Experimental results

As measured, VC (50 kgf load) is found to have a Vickers hardness of 2900 kgf/mm².

As measured, Ta (annealed) is found to have a Vickers hardness of 90 kgf/mm².

VC (Fm-3m, NaCl type) was studied experimentally, and its Vickers hardness equals 2950 kgf/mm².

As measured, Pt0.826Rh0.174 (annealed) is found to have a Vickers hardness of 75 kgf/mm².

As measured, Nb0.8Ta0.2 (polycrystal, HV 10, as sintered from hydride powder 2000 °C 10 h, not worked) is found to have a Vickers hardness of 72.5 kgf/mm².

As measured, TaB (TaB type) is found to have a Vickers hardness of 3130 kgf/mm².

Fe0.739Si0.164Al0.097 ((100) face) was studied experimentally, and its Vickers hardness equals 320 kgf/mm².

Sm (polycrystal, as cast) was studied experimentally, and its Vickers hardness equals 64 kgf/mm².

As measured, NaClO3 (literature value) is found to have a Vickers hardness of 118 kgf/mm².

Cu (typical value) was studied experimentally, and its Vickers hardness equals 40 kgf/mm².

Ti (polycrystal, α, commercially pure) was studied experimentally, and its Vickers hardness equals 164.54 kgf/mm².

As measured, Pd0.946Pb0.054 (10 wt% Pb solid solution, annealed at 1000 C) is found to have a Vickers hardness of 110 kgf/mm².